Pd (sublimation enthalpy at 298 K, 298 K) | experimental | cohesive energy 92.96 kcal/mol
ZnO (four-coordinate structure) | experimental | cohesive energy 174 kcal/mol